[experimental] Al (approximate): melting point = 658 °C
[experimental] MnBr2: melting point = 695 °C
[experimental] KIO3 (partially decomposes): melting point = 560 °C
[experimental] NiO (in air): melting point = 1984 °C
[experimental] ScN: melting point = 2647 °C
[experimental] LiNO3: melting point = 252 °C
[experimental] Pt0.552Rh0.448 (solidus): melting point = 1927 °C
[experimental] Po: melting point = 246 °C
[experimental] FeCr2O4 (chromite): melting point = 2160 °C
[experimental] NaMnF3: melting point = 770 °C
[experimental] Sc2O3: melting point = 2403 °C
[experimental] ZnGd2S4 (I-43d, Th3P4 type, congruent): melting point = 1580 °C
[experimental] CoBr2 (P-3m1, C6): melting point = 687 °C
[experimental] P6N6Cl12 (hexamer): melting point = 91 °C
[experimental] Cr5Si3: melting point = 1720 °C
[experimental] Pb2As2O7: melting point = 802 °C